{"formula": "Nb (Im-3m, bcc)", "source": "measured", "resistivity [μΩ cm]": 14}
{"formula": "PrB6 (CaB6 type)", "source": "measured", "resistivity [μΩ cm]": 20}
{"formula": "Sn (listed as dc conductivity, 298 K)", "source": "measured", "resistivity [μΩ cm]": 12}
{"formula": "Ni2Si (bulk material, depends strongly on preparation)", "source": "measured", "resistivity [μΩ cm]": 20}